formula	cohesive energy (measured) [kJ/mol]
Rh (sublimation enthalpy)	578
Ba (standard enthalpy of atomisation, not 0 K, 298 K)	177.8
Li (bcc, heat of atomization at 298 K, 298 K)	156
Tl (enthalpy of atomization at 298 K, 298 K)	182
Ag2O (enthalpy of atomisation at 298 K, 298 K)	849.32
Nb (standard enthalpy of atomisation)	774
Tm (enthalpy of sublimation at 298 K, 298 K)	232.1
Na (enthalpy of atomisation, standard conditions, 298 K)	108
Ru (standard enthalpy of atomization, 298 K)	651
Pt (atomisation enthalpy)	565
Li (Im-3m, bcc, standard enthalpy of atomization, 298 K)	161
V (atomization enthalpy at 0 K, 0 K)	511
Co (enthalpy of atomisation)	428.4
B (enthalpy of atomisation at 298 K, 298 K)	576
Re (standard enthalpy of atomization at 25 C, most stable form, 298 K)	777
Mn (standard enthalpy of atomization)	281
Ca (heat of sublimation)	183.9
Re (enthalpy of sublimation at 25 C, 298 K)	779.2
Ag (enthalpy of atomisation at 298.15 K, 298.15 K)	284.55
Ni (sublimation enthalpy at 298 K, 298 K)	430.1
Ni (enthalpy of atomisation at 298 K, 298 K)	430
Fe (bcc, atomisation enthalpy at 298 K, 298 K)	417.7
P (standard enthalpy of atomisation, 298 K)	315
P4O6 (enthalpy of atomisation at 298 K, 298 K)	4393.7
Ac (standard enthalpy of atomisation, 298 K)	405.9
C (graphite, standard enthalpy of atomisation, 298 K)	717
C (Fd-3m, diamond, atomisation enthalpy at 298 K, 298 K)	713.1
Mg (sublimation enthalpy at 298 K, 298 K)	147.1
ZnO (enthalpy at 298 K, per formula unit, 298.15 K)	728.18
Se (atomisation enthalpy at 298 K, 298 K)	227
C (standard enthalpy of vaporization to monatomic gas at 298 K, 298 K)	717
AgBr (enthalpy of atomisation at 298 K, 298 K)	496.8